Experimental results

Zn0.97Cr0.01Co0.02O (film, direct, nominal doping 1% Cr, 2% Co, Tauc plot) by measurement -> optical gap 3.1 eV
ZnO (P63mc, film, wurtzite, doped with 0.89 at.% V, sputtered at 350 C, transmittance and reflectance) by measurement -> optical gap 3.5 eV
AgBiS2 (film, formed by heating Ag2S on Bi2S3 film at 300-400 C, 298 K) by measurement -> optical gap 0.9 eV
Si (optical absorption, 300 K) by measurement -> optical gap 1.2 eV
Sn0.85Pb0.15Se0.85Te0.15 (nominal SnSe-15%PbTe solid solution, 298 K) by measurement -> optical gap 0.7 eV
Ge0.07GaN (P63mc, film, wurtzite, direct, sputtered at 120 W, nominal composition, UV-Vis Tauc plot, 298 K) by measurement -> optical gap 3.0 eV
In(OH)3 (powder, cubic, undoped, cube-like nanostructured powder, diffuse reflectance, 298 K) by measurement -> optical gap 5.1 eV
La2SnSe5 by measurement -> optical gap 1.6 eV